Laboratory data

Task: give the experimental result for ZnO (ceramic, yellow, bulk density 5.28 g/cm3, 366 K).
Answer: thermal conductivity 25 W/(m K)

Q: What thermal conductivity has been measured for BeAl2O4 (alexandrite, Cr3+-doped laser crystal)?
A: 23 W/(m K).

Task: give the experimental result for H2 (solid, parahydrogen with low orthohydrogen content, smoothed recommended values, 5 K).
Answer: thermal conductivity 55 W/(m K)

Task: give the experimental result for BN (ceramic, hexagonal, 298 K).
Answer: thermal conductivity 57 W/(m K)

Task: give the experimental result for YAlO3 (Pnma, orthorhombic, doped with 1 at% Nd).
Answer: thermal conductivity 9.1 W/(m K)

Q: What thermal conductivity has been measured for Yb0.05Y0.95AlO3 (along b, 199 K)?
A: 12 W/(m K).

Q: What thermal conductivity has been measured for W (1111 K)?
A: 121 W/(m K).

Task: give the experimental result for Th (100 K).
Answer: thermal conductivity 60 W/(m K)

Task: give the experimental result for Ag (293 K).
Answer: thermal conductivity 419 W/(m K)

Q: What thermal conductivity has been measured for Al2O3 (ceramic, 99.5% Al2O3 ceramic, 298 K)?
A: 31 W/(m K).

Q: What thermal conductivity has been measured for Al (at 0 or 20 °C)?
A: 226 W/(m K).

Q: What thermal conductivity has been measured for ThO2 (ceramic, corrected to zero porosity, 373 K)?
A: 10 W/(m K).

Q: What thermal conductivity has been measured for SrHfO3 (ceramic, orthorhombic perovskite, corrected to 100% density, 864 K)?
A: 2.6 W/(m K).

Task: give the experimental result for Al2O3 (673 K).
Answer: thermal conductivity 12 W/(m K)

Q: What thermal conductivity has been measured for MgAl2O4 (ceramic, 373 K)?
A: 16 W/(m K).

Q: What thermal conductivity has been measured for ZrC (ceramic, 5% porosity, 600 K)?
A: 20 W/(m K).

Q: What thermal conductivity has been measured for SiC (CVD material)?
A: 200 W/(m K).

Q: What thermal conductivity has been measured for Al2O3 (film, average for thick films, up to 85 um)?
A: 0.73 W/(m K).

Q: What thermal conductivity has been measured for BeO (hexagonal, 293 K)?
A: 248 W/(m K).

Q: What thermal conductivity has been measured for SnSe0.97Te0.03 (total, p-type, Na-doped, approximate, 300 K)?
A: 1.5 W/(m K).

Q: What thermal conductivity has been measured for Y3Al5O12 (garnet, about 1% Nd-doped, 373 K)?
A: 10 W/(m K).

Q: What thermal conductivity has been measured for Pt (1200 K)?
A: 83 W/(m K).

Task: give the experimental result for W (298 K).
Answer: thermal conductivity 183 W/(m K)

Task: give the experimental result for U (673 K).
Answer: thermal conductivity 36 W/(m K)

Task: give the experimental result for Zr (hcp, 293 K).
Answer: thermal conductivity 21 W/(m K)

Q: What thermal conductivity has been measured for BeO (ceramic, ceramic of density 2.80, 298 K)?
A: 159 W/(m K).

Q: What thermal conductivity has been measured for CaCO3 (calcite)?
A: 3.6 W/(m K).

Q: What thermal conductivity has been measured for W (233 K)?
A: 186 W/(m K).

Task: give the experimental result for ThO2 (ceramic, pore-free).
Answer: thermal conductivity 8.5 W/(m K)

Q: What thermal conductivity has been measured for Sb (500 K)?
A: 20 W/(m K).

Task: give the experimental result for K2Bi6.4Sb1.6Se13 (oriented ingot, parallel to needle direction, along b, 298 K).
Answer: thermal conductivity 1.2 W/(m K)

Q: What thermal conductivity has been measured for Si3N4 (approximate)?
A: 33 W/(m K).